Measured properties

composition & method & hole mobility [cm²/(V s)] \\
\hline
Si (Fd-3m, diamond, pure, 300 K) & experiment & 480 \\
Al0.85Ga0.15As (film, 3.3e+17 carriers per cm³, p-type, Zn-doped, LPE, Hall) & experiment & 60.4 \\
GaAs (film, 3.6e+14 carriers per cm³, p-type, undoped epitaxial layer, 293 K) & experiment & 420 \\
SiC (P63mc, 6H, purest material, drift, 300 K) & experiment & 100 \\